[lab-measured] Zr (α, for Ag, along c, 1063 to 1118 K): diffusion prefactor D0 = 0.00067 cm²/s
[lab-measured] Pd (fcc, dilute limit, higher of two temperature ranges, for H): diffusion prefactor D0 = 0.0029 cm²/s
[lab-measured] Cu (bulk diffusion, for Co, 973 to 1073 K): diffusion prefactor D0 = 0.39 cm²/s
[lab-measured] Si (interstitial impurity, for H): diffusion prefactor D0 = 0.0094 cm²/s
[lab-measured] Fe0.928Cr0.072 (polycrystal, for Cr, 1223 to 1473 K): diffusion prefactor D0 = 0.13 cm²/s
[lab-measured] InAs (for Cu, 615 to 1148 K): diffusion prefactor D0 = 0.0036 cm²/s
[lab-measured] Si (interstitial, for O): diffusion prefactor D0 = 0.1 cm²/s
[lab-measured] Fe (Im-3m, bcc, paired with paramagnetic Q 225.5 kJ/mol, for Mo): diffusion prefactor D0 = 0.79 cm²/s
[lab-measured] SiO2 (quartz, H-D exchange in OH-containing crystals, below 620 C, for H): diffusion prefactor D0 = 5e-05 cm²/s
[lab-measured] Ti (dilute, for Fe, 1177 to 1557 K): diffusion prefactor D0 = 0.0085 cm²/s
[lab-measured] Zn (for In, along c, 544 to 686 K): diffusion prefactor D0 = 0.062 cm²/s
[lab-measured] Si (for Sb, 1373 to 1473 K): diffusion prefactor D0 = 0.214 cm²/s
[lab-measured] Ag (dilute Ag-Au alloy, for Au): diffusion prefactor D0 = 0.85 cm²/s
[lab-measured] W (for P, 2153 to 2453 K): diffusion prefactor D0 = 27 cm²/s
[lab-measured] Al (dilute, for Cu, 623 to 903 K): diffusion prefactor D0 = 0.15 cm²/s
[lab-measured] Cu0.92Al0.08 (for Al, 973 to 1173 K): diffusion prefactor D0 = 0.0555 cm²/s
[lab-measured] Fe (Im-3m, α, interstitial mechanism, for H): diffusion prefactor D0 = 0.0012 cm²/s
[lab-measured] GaAs (for Mn): diffusion prefactor D0 = 0.65 cm²/s
[lab-measured] Fe (α, chemical diffusion, 10-20 at% Cr, for Cr, 1096 to 1713 K): diffusion prefactor D0 = 1.48 cm²/s
[lab-measured] Pu0.2Zr0.8 (εβ, intrinsic diffusion in concentration gradient, for Pu, 1023 to 1173 K): diffusion prefactor D0 = 0.6 cm²/s
[lab-measured] Pb (for Cd): diffusion prefactor D0 = 0.405 cm²/s
[lab-measured] Fe (α, below 1800 K, for H): diffusion prefactor D0 = 0.00075 cm²/s
[lab-measured] Fe2Al (A2/B2, approximate composition, for Fe): diffusion prefactor D0 = 11 cm²/s
[lab-measured] Ni0.5Zr0.5 (amorphous, below glass transition, for Ni): diffusion prefactor D0 = 0.0017 cm²/s
[lab-measured] NaAl11O17 (P63/mmc, β-alumina, for Na, in the basal plane, 298 to 673 K): diffusion prefactor D0 = 0.00024 cm²/s
[lab-measured] Cu (for W): diffusion prefactor D0 = 1.69 cm²/s
[lab-measured] GaAs (for Mn, 1013 to 1297 K): diffusion prefactor D0 = 0.0085 cm²/s
[lab-measured] V (for Fe, 1473 to 1823 K): diffusion prefactor D0 = 2.5 cm²/s
[lab-measured] Ni (tritium diffusing, for T, 723 to 1273 K): diffusion prefactor D0 = 0.00432 cm²/s
[lab-measured] Ag (for Ag, 1038 to 1218 K): diffusion prefactor D0 = 0.278 cm²/s
[lab-measured] Te (for Te, in the basal plane, 573 to 673 K): diffusion prefactor D0 = 39100 cm²/s
[lab-measured] Si (for Na): diffusion prefactor D0 = 0.0016 cm²/s